Some typical values of the band-gap energy are 4.91 eV for CaAlSiN3, 0 eV for La2Rh3Si5, 0.13 eV for ReSi2, 2.34 eV for Ce2SiS5, 1.55 eV for CdSiAs2 and 0 eV for CeIr2Si2.